Reported measurements

In the laboratory, BeS (zincblende, for Be-S) shows a bond length of 2.1 Å.
In the laboratory, PbMoO4 (I41/a, scheelite, four longer of eight Pb-O bonds, for Pb-O) shows a bond length of 2.632 Å.
In the laboratory, Si3N4 (amorphous, average, for Si-N) shows a bond length of 1.729 Å.
According to lab measurements, La1.85Sr0.15CuO4 (I4/mmm, tetragonal K2NiF4 type, four short planar bonds, for Cu-O) has a bond length of 1.9 Å.
According to lab measurements, Zr3N4 (I-43d, Th3P4 type, 4 shorter of 8 bonds, for Zr-N) has a bond length of 2.19 Å.
According to lab measurements, TaS3 (P21/m, monoclinic, Ta II-S(5), triangular base, for Ta-S) has a bond length of 2.529 Å.
In the laboratory, CuGaTe2 (I-42d, chalcopyrite, for Cu-Te) shows a bond length of 2.62 Å.
In the laboratory, CaGeO3 (perovskite, average, 6-coordinated Ge, for Ge-O) shows a bond length of 1.89 Å.
According to lab measurements, Cs3Re3Cl12 (terminal Cl, in plane, for Re-Cl) has a bond length of 2.52 Å.
In the laboratory, BaTi0.92Ce0.08O3 (for Ba-O) shows a bond length of 2.858 Å.
In the laboratory, NH4H2PO4 (half-hydrogen model, for O-H) shows a bond length of 1.07 Å.
In the laboratory, Hg2SiF6(H2O)2 (for Hg-Hg) shows a bond length of 2.495 Å.
According to lab measurements, Sb (α, for Sb-Sb) has a bond length of 2.91 Å.
According to lab measurements, Ho (for Ho-Ho) has a bond length of 3.486 Å.
According to lab measurements, BaMnF5(H2O) (bridging F, long bond, for Mn-F) has a bond length of 2.127 Å.
According to lab measurements, Cu(NH3)2Cl2 (for Cu-Cl) has a bond length of 2.76 Å.